Experimental results

[measured] Sb: heat of fusion = 19.54 kJ/mol
[measured] Au (fcc): heat of fusion = 12.55 kJ/mol
[measured] Ag (Fm-3m, fcc): heat of fusion = 11.3 kJ/mol
[measured] Sn (white tin (tetragonal)): heat of fusion = 7.196 kJ/mol
[measured] Na2Cr2O7: heat of fusion = 34.19 kJ/mol
[measured] SrF2: heat of fusion = 28.5 kJ/mol
[measured] Zn2SiO4: heat of fusion = 83.68 kJ/mol
[measured] NaSCN: heat of fusion = 18 kJ/mol
[measured] Ge: heat of fusion = 34.74 kJ/mol
[measured] HgI2 (β (yellow, monoclinic)): heat of fusion = 18.8 kJ/mol
[measured] U (cubic): heat of fusion = 9.2 kJ/mol
[measured] Mn2SiO4 (Pnma, tephroite): heat of fusion = 89.6 kJ/mol
[measured] Nb (Im-3m, bcc): heat of fusion = 30 kJ/mol
[measured] CuCN: heat of fusion = 11.3 kJ/mol
[measured] AsH3 (I): heat of fusion = 1.197 kJ/mol
[measured] GdCl3: heat of fusion = 40.6 kJ/mol
[measured] Fe2SiO4: heat of fusion = 92.18 kJ/mol
[measured] FeS: heat of fusion = 31.5 kJ/mol
[measured] B10H14 (C2/c): heat of fusion = 22 kJ/mol
[measured] BiCl3: heat of fusion = 23.9 kJ/mol
[measured] Li2HfCl6: heat of fusion = 37 kJ/mol
[measured] NaPO3: heat of fusion = 17.3 kJ/mol
[measured] ZnTe: heat of fusion = 51 kJ/mol
[measured] UO2 (recommended value, from slightly hyperstoichiometric samples): heat of fusion = 75 kJ/mol
[measured] Cd: heat of fusion = 6.3 kJ/mol
[measured] LuF3: heat of fusion = 29.3 kJ/mol
[measured] FeCl2 (trigonal): heat of fusion = 43.01 kJ/mol
[measured] Ca: heat of fusion = 8.4 kJ/mol
[measured] Pd (Fm-3m, fcc): heat of fusion = 17.56 kJ/mol
[measured] Na3AlF6: heat of fusion = 112.1 kJ/mol
[measured] NaSCN: heat of fusion = 18.62 kJ/mol
[measured] Nd: heat of fusion = 7.123 kJ/mol